Laboratory data

Q: What vacancy formation energy has been measured for Al?
A: 0.74 eV.

Task: give the experimental result for Si (approximate value, hydrogen-doped samples).
Answer: vacancy formation energy 4 eV

Task: give the experimental result for Ni75Al25 (Pm-3m, L1_2, effective value).
Answer: vacancy formation energy 1.82 eV

Q: What vacancy formation energy has been measured for Na (Im-3m, bcc, monovacancy formation enthalpy)?
A: 0.36 eV.

Task: give the experimental result for Pt.
Answer: vacancy formation energy 1.51 eV

Q: What vacancy formation energy has been measured for Ni (fcc, monovacancy)?
A: 1.6 eV.

Task: give the experimental result for Ag0.53Zn0.47 (ξ, effective formation enthalpy, trapping model).
Answer: vacancy formation energy 0.53 eV

Task: give the experimental result for Al (Fm-3m, fcc).
Answer: vacancy formation energy 0.67 eV

Q: What vacancy formation energy has been measured for Au (fcc)?
A: 0.97 eV.

Task: give the experimental result for Zn (P63/mmc, hcp).
Answer: vacancy formation energy 0.53 eV

Task: give the experimental result for Ag.
Answer: vacancy formation energy 1 eV

Q: What vacancy formation energy has been measured for Cu (monovacancy formation enthalpy)?
A: 1.3 eV.

Task: give the experimental result for Nb (Im-3m, bcc).
Answer: vacancy formation energy 2.65 eV

Task: give the experimental result for Cu (fcc).
Answer: vacancy formation energy 1.24 eV

Q: What vacancy formation energy has been measured for Cu (effective enthalpy, mono- and divacancies not separated, preliminary)?
A: 1.18 eV.

Q: What vacancy formation energy has been measured for CoSi2 (Fm-3m, C1, thermal vacancies)?
A: 1.1 eV.

Q: What vacancy formation energy has been measured for Pb?
A: 0.6 eV.

Q: What vacancy formation energy has been measured for W (Im-3m, bcc)?
A: 3.95 eV.

Q: What vacancy formation energy has been measured for AgCl (enthalpy of isolated cation vacancy, for Ag)?
A: 0.58 eV.

Q: What vacancy formation energy has been measured for Au (Fm-3m, fcc)?
A: 0.94 eV.

Q: What vacancy formation energy has been measured for Mo (for Mo)?
A: 3 eV.

Task: give the experimental result for Ge (for Ge).
Answer: vacancy formation energy 2.01 eV

Q: What vacancy formation energy has been measured for Ta (Im-3m, bcc)?
A: 2.8 eV.

Task: give the experimental result for Mo.
Answer: vacancy formation energy 2.9 eV

Q: What vacancy formation energy has been measured for Ge?
A: 2.2 eV.

Task: give the experimental result for Ag.
Answer: vacancy formation energy 1.2 eV

Q: What vacancy formation energy has been measured for Mg (P63/mmc, hcp)?
A: 0.79 eV.

Task: give the experimental result for Ge (neutral vacancy, approximate, for Ge).
Answer: vacancy formation energy 2.2 eV

Task: give the experimental result for Au (fcc, for Au).
Answer: vacancy formation energy 0.97 eV